Values from experiment

formula	heat capacity (experimental) [J/(mol K)]
AgCl (cubic)	50.8
Fe (bcc, mean over 0-100 C, 273 to 373 K)	25.5
NaCl (rock salt, mean over 0 to 100 C, 273 to 373 K)	51.4
Rh (fcc)	24.98
Cs2CO3 (298 K)	123.9
Ni (polycrystal, commercial-purity Nickel 200)	26.2
Ag (from polynomial fit to data, 298 K)	25.237
Pt	24.4